Laboratory data

Q: What heat capacity has been measured for MnTiO3 (298 K)?
A: 100.1 J/(mol K).

Q: What heat capacity has been measured for TaC (cubic)?
A: 36.6 J/(mol K).

Task: give the experimental result for Fe3O4 (magnetite).
Answer: heat capacity 155 J/(mol K)

Q: What heat capacity has been measured for AgCl (Fm-3m, cerargyrite, 298 K)?
A: 50.79 J/(mol K).